Reported measurements

When Sr3(AsO4)2 (precipitated) is measured, the formation enthalpy is -761 kcal/mol.

When MnS (α, 298 K) is measured, the formation enthalpy is -51.2 kcal/mol.

Researchers measured Co(OH)3 (hexagonal, 298 K) and found that its formation enthalpy is -176.6 kcal/mol.

When AgF(H2O)4 is measured, the formation enthalpy is -331.5 kcal/mol.